La3In has no band gap: it is a metal. La3InO has no band gap: it is a metal. Ga0.6In0.4As has a 0.9 eV band gap. Hg7InS6Cl5 has a band gap of approximately 2.54 eV.